Measured properties

In the laboratory, Pd (film, approximate, external surface of Pd gate in MOS structure, for H2) shows a heat of adsorption of 1 eV.
In the laboratory, W (evaporation energy of adsorbed atoms, for Cs) shows a heat of adsorption of 2.83 eV.
According to lab measurements, Ni ((111) face, relative to atomic O gas, for O) has a heat of adsorption of 4.84 eV.
In the laboratory, W (zero coverage, for CO) shows a heat of adsorption of 3.6 eV.
In the laboratory, W ((112) face, low coverage, for Na) shows a heat of adsorption of 3.09 eV.
In the laboratory, Mo ((110) face, coverage close to zero, for Gd) shows a heat of adsorption of 6.4 eV.
According to lab measurements, W ((110) face, low coverage, for Sc) has a heat of adsorption of 4.8 eV.
According to lab measurements, W ((112) face, single adatom binding energy, derived from desorption field relative to W adatom, for Rh) has a heat of adsorption of 3.5 eV.
In the laboratory, W ((100) face, single adatom binding energy, derived from desorption field relative to W adatom, for Ta) shows a heat of adsorption of 7.8 eV.
In the laboratory, W (low coverage, for K) shows a heat of adsorption of 2.64 eV.
In the laboratory, W ((111) face, single adatom binding energy, derived from desorption field relative to W adatom, for Re) shows a heat of adsorption of 8 eV.
According to lab measurements, W ((110) face, assuming monolayer capacity N1 = 7.2e14, for Kr) has a heat of adsorption of 0.3187 eV.
According to lab measurements, Mo (heat of desorption from pure surface, for Cs) has a heat of adsorption of 3 eV.
According to lab measurements, Rh ((100) face, for CO) has a heat of adsorption of 1.19 eV.
In the laboratory, BN (hexagonal, differential heat, limit of zero coverage, for CFCl3, 257.2 K) shows a heat of adsorption of 0.2654 eV.
According to lab measurements, Ni (binding energy per adsorbed atom, for H) has a heat of adsorption of 2.8 eV.
In the laboratory, W (for Cs) shows a heat of adsorption of 2.8 eV.
According to lab measurements, W (strong chemisorption, low coverage, for Cs) has a heat of adsorption of 2.94 eV.
According to lab measurements, Pt ((111) face, integral heat up to 0.25 monolayer O, dissociative, approximate, for O2) has a heat of adsorption of 2.4 eV.
According to lab measurements, C (graphite, isosteric, zero-coverage limit, for C2H6, 173.1 to 296.7 K) has a heat of adsorption of 0.17 eV.
In the laboratory, W ((110) face, initial adsorption energy, for Cs) shows a heat of adsorption of 3.08 eV.
According to lab measurements, Ni ((111) face, for Na) has a heat of adsorption of 2.54 eV.
In the laboratory, NaCl ((100) face, single adatom, from nucleation-model analysis, for Ag) shows a heat of adsorption of 0.41 eV.